formula	unit cell (experimental)
Cr3C2	a = 5.53 Å, b = 11.49 Å, c = 2.83 Å
GeSe0.35Te0.65 (cubic, 649 K)	a = 5.92 Å
CsSbCl6	a = 12.28 Å, b = 6.43 Å, c = 12.37 Å
Cu20Sn6 (P63, ζ-bronze)	a = 7.33 Å, c = 7.86 Å
SnP2O7 (Pa-3, K6_1 type)	a = 8 Å
PuFe2 (Fd-3m, powder, C15, Fe-rich phase limit, 1150 C)	a = 7.18 Å
SnSb4Te7	a = 4.3 Å, c = 23.97 Å
UGe3 (Pm-3m, AuCu3 type, given as U-U distance)	a = 4.2 Å
CuFe2O4 (I41/amd, tetragonal hausmannite, annealed, face-centred pseudocubic cell, 298 K)	a = 8.22 Å, c = 8.7 Å
ZrO2 (P42/nmc, tetragonal)	a = 3.58 Å, c = 5.16 Å
NaCe(SO4)2(H2O) (P3121)	a = 7.01 Å, c = 12.92 Å
La4Si2O7N2	a = 8.03 Å, b = 10.99 Å, c = 11.05 Å
ZnS (F-43m, sphalerite)	a = 5.4 Å
Na2ZnSn2S6 (orthorhombic)	b = 23.58 Å
Yb2SnS4 (orthorhombic)	a = 15.2 Å, b = 8.8 Å, c = 11.25 Å
LaNi5 (powder, minority phase in La-Mg-Ni alloy)	a = 5.03 Å
Ba(Ca0.5Te0.5)O3 ((NH4)3FeF6 type)	a = 8.39 Å
CoO (cF8)	a = 4.26 Å
Ni3Se4	a = 12.15 Å, b = 3.63 Å, c = 10.45 Å
PbFe3(PO4)(SO4)(OH)6 (corkite)	a = 7.31 Å
MgCd0.2Zn0.8TiO4 (Fd-3m, powder, spinel)	a = 8.49 Å
ZrF4 (monoclinic)	a = 9.57 Å, b = 9.93 Å, c = 7.73 Å
Na8Al6Si6O24SO4 (P-43m, nosean)	a = 9.05 Å
MnMo6S7 (rhombohedral)	a = 9.48 Å, c = 10.52 Å